Measured properties

[experimental] CaF2 (at 546.1 nm, fluorite, relative to air, 293 K): refractive index = 1.435
[experimental] ZnS (F-43m, at 600 nm, sphalerite): refractive index = 2.36
[experimental] Pb4SiO6 (at 589 nm, α, least principal value): refractive index = 2.31
[experimental] SiO2 (at 589 nm, low tridymite (orthorhombic), least principal value): refractive index = 1.471
[experimental] Mn3(AsO4)(OH)3(H2O) (at 589 nm, hemafibrite, middle principal value): refractive index = 1.88
[experimental] HgS (at 5300 nm, trigonal, in the basal plane): refractive index = 2.6257
[experimental] Al (at 190.7 nm): refractive index = 0.11
[experimental] SiO2 (amorphous, film, at 632.8 nm, CVD from TEOS at 700 °C): refractive index = 1.46
[experimental] MnMgSi2O6 (P21/c, at 589 nm, kanoite, natural, Mn1.02Mg0.88Fe0.10, greatest principal value): refractive index = 1.728
[experimental] Si (at 690.6 nm): refractive index = 3.796
[experimental] Al(OH)2Cl(H2O)4 (at 589 nm, cadwaladerite): refractive index = 1.513
[experimental] KH2PO4 (I-42d, at 546.1 nm, tetragonal, in the basal plane): refractive index = 1.5115
[experimental] KIO4 (greatest principal value): refractive index = 1.6479
[experimental] Be(OH)2 (at 589 nm, behoite (β, orthorhombic), least principal value): refractive index = 1.533
[experimental] CaPd(CN)4(H2O)5 (at 589 nm, middle principal value): refractive index = 1.602
[experimental] LiIO3 (at 633 nm, in the basal plane): refractive index = 1.883
[experimental] AlF3 (at 589 nm, in the basal plane): refractive index = 1.376
[experimental] NH4ClO4 (at 589 nm, orthorhombic): refractive index = 1.49
[experimental] FeSiO3 (Pbca, at 589 nm, orthoferrosilite, middle principal value): refractive index = 1.78
[experimental] CdCr2S4 (Fd-3m, at 10000 nm, spinel, 298 K): refractive index = 2.84
[experimental] BaCO3 (Pnma, at 589 nm, witherite, greatest principal value): refractive index = 1.677
[experimental] Al2O3 (at 2100 nm, sapphire): refractive index = 1.735
[experimental] Be2SiO4 (at 589 nm, phenacite, birefringent): refractive index = 1.65
[experimental] PuPO4(H2O)0.5 (hexagonal, single value): refractive index = 1.76
[experimental] Ca3(PO4)2 (at 589 nm, whitlockite, in the basal plane): refractive index = 1.629
[experimental] CsI (Pm-3m, at 486 nm, β, CsCl type): refractive index = 1.8115
[experimental] K3UF7 (at 589 nm, least principal value): refractive index = 1.41
[experimental] MnAl2Si2O6(OH)4 (Ccce, at 589 nm, carpholite, greatest principal value): refractive index = 1.638
[experimental] Mg9(SiO4)4F2 (at 589 nm, clinohumite, greatest principal value): refractive index = 1.668
[experimental] ZnS (film, vapour-deposited film, visible light near 500 nm): refractive index = 2.36
[experimental] Al2SiO5 (andalusite, red light, middle principal value): refractive index = 1.638
[experimental] Fe3Al2Si3O12 (at 589 nm, almandine, synthetic end member): refractive index = 1.829